Values from experiment

| formula | transition pressure [GPa], experimental |
|---|---|
| LiInCr4O8 (F-43m, powder, cubic, ordered spinel, to tetragonal I-4m2, approximate onset, phases coexist, beyond hydrostatic limit, 298 K) | 14 |
| AlN (P63mc, wurtzite, to rock-salt structure) | 20 |
| Sn (bct, to bcc structure) | 35 |
| CuCrO2 (R-3m, polycrystal, delafossite, rhombohedral, onset, to unidentified phase) | 24.5 |
| CaF2 (Fm-3m, fluorite, to α-PbCl2-type (Pnma)) | 9.5 |
| Hg5Ga2Te8 (sphalerite type, to metallic phase, increasing pressure) | 5.2 |
| RbBr (Fm-3m, NaCl type, to CsCl structure, 293 to 473 K) | 0.4903 |
| MnF2 (low-pressure to high-pressure form, 298 K) | 0.9316 |
| KNO2 (270.2 K) | 0.4903 |
| As (simple cubic, to As(III) structure) | 48 |
| Cs (Cs-V, to Cs-VI (hcp)) | 72 |
| SnO (P4/nmm, romarchite, to orthorhombic distortion of the tetragonal structure) | 2.5 |
| ThSe (Fm-3m, NaCl type, to CsCl type) | 15 |
| KI (Fm-3m, film, B1 (NaCl type), to B2 (CsCl type), 298 K) | 1.8 |
| CaGeO3 (garnet, to perovskite, 1173 K) | 6.2 |
| Ge (Fd-3m, α (cF8, diamond), to β, tI4 β-Sn type) | 11 |
| Na (Fm-3m, fcc, to cI16, 298 K) | 105 |
| Cu2OSeO3 (high-pressure phase above 5.5 GPa, to a still lower-symmetry structure, second transition, approximate) | 11 |
| P (Pm-3m, simple cubic (P-III), to P-IV) | 107 |
| CO2 (IV, to phase V, on laser heating) | 30 |
| Sc (Sc-II, incommensurate host/guest tI10.6, to Sc-III, structure unknown, 298 K) | 104 |
| Cs (oC84 (Cs-III), to tI4-Sn type (Cs-IV), 298 K) | 4.3 |
| InSb (F-43m, zincblende, to orthorhombic Immm, rapid loading, approximate, 298 K) | 3 |
| ZrO2 (to PbCl2 type, coordination 9) | 30 |
| AlAs (F-43m, zincblende, to NiAs structure, on pressure increase, 298 K) | 13 |
| Bi (I, to Bi II) | 2.549 |
| KCl (Fm-3m, B1, to B2, plastic wave stress extrapolated to infinite sample thickness, 339 K) | 2.09 |
| Si (Fd-3m, diamond cubic, to beta-Sn structure (Si II)) | 12 |
| Ti (P63/mmc, α (hcp), to hexagonal ω phase, 300 K) | 5 |
| Gd2O3 (Ia-3, cubic C-type, to hexagonal A-type, on compression, approximate) | 12 |
| ThP (Fm-3m, NaCl type, to CsCl type (coordination 6 to 8)) | 30 |
| Er (hP2 (Mg type), to hR3 (Sm type), 298 K) | 12.4 |